Laboratory data

## SiC0.33O1.33 (amorphous, polymer-derived, pyrolysed at 1200 C, under 1 wt% free carbon)
Experimental results
Young's modulus: 102 GPa

## Ti (commercially pure, Grade 1)
Experimental results
Young's modulus: 102.7 GPa

## TiC (film)
Experimental results
Young's modulus: 500 GPa

## Sn (polycrystal, cast rod)
Experimental results
Young's modulus: 54.33 GPa

## Al2O3 (ceramic, corundum, 99.5% alumina substrate)
Experimental results
Young's modulus: 370 GPa

## CaCO3 (R-3c, polycrystal, calcite, quasi-isotropic average)
Experimental results
Young's modulus: 84 GPa

## Al2O3 (ceramic, 99.8% purity, 3.92 g/cm3, grain size 6 um)
Experimental results
Young's modulus: 370 GPa

## Nd (P63/mmc, approximately A3 (hexagonal))
Experimental results
Young's modulus: 37.85 GPa

## ZrB2 (P6/mmm, ceramic, AlB2 type (C32), 99.8% dense)
Experimental results
Young's modulus: 489 GPa

## SiC (298 K)
Experimental results
Young's modulus: 386 GPa

## Pt (annealed)
Experimental results
Young's modulus: 172.4 GPa

## U (cast)
Experimental results
Young's modulus: 205.94 GPa

## Zr0.83Ce0.17O2 (P42/nmc, ceramic, tetragonal, 99.9% dense, nominal composition)
Experimental results
Young's modulus: 193.43 GPa

## Si3N4 (ceramic, hot pressed, 1273 K)
Experimental results
Young's modulus: 300 GPa

## KI (Fm-3m, rock salt, along [110])
Experimental results
Young's modulus: 13.1 GPa

## Ti (polycrystal, 99.4 wt.% purity)
Experimental results
Young's modulus: 120 GPa